Measured properties

[experimental] Ca0.64La0.36Ti0.64Ga0.36O3 (ceramic, microwave frequency): static permittivity = 46.5
[experimental] MgF2 (at 95 kHz to 42 MHz, in the basal plane): static permittivity = 5.45
[experimental] MgO (77 K): static permittivity = 10
[experimental] Sr0.61Ba0.39Nb2O6 (along c, 298 K): static permittivity = 880
[experimental] SiO2 (amorphous, film, at 1 MHz, thermal oxide, dry oxygen): static permittivity = 3.9
[experimental] SiC (300 K): static permittivity = 10.2
[experimental] KNbO3 (orthorhombic mm2, constant stress (unclamped), along a): static permittivity = 154
[experimental] Ga2O3 (β, perpendicular to (010), along b, 298 K): static permittivity = 10.87
[experimental] CaYAlO4 (ceramic, microwave dielectric ceramic): static permittivity = 18.9
[experimental] NH4H2PO4 (free (unclamped), along c): static permittivity = 15.3
[experimental] PbHfO3 (perovskite): static permittivity = 100
[experimental] GaP (from Coulomb fit to distant pair lines, low temperature): static permittivity = 11.02